Na4.2Y0.6Ge0.3Si2.7O9 (ceramic, Na5YSi4O12 type, grain part, glass-ceramic crystallized 1000 C 5 h, for Na) was studied experimentally, and its activation energy of ionic conduction equals 19.3 kJ/mol.

NaBr (extrinsic) was studied experimentally, and its activation energy of ionic conduction equals 77 kJ/mol.

As measured, La9.83Si4.5Al1.5O26 (P-3, ceramic, apatite, 96.7% dense, for O) is found to have an activation energy of ionic conduction of 60 kJ/mol.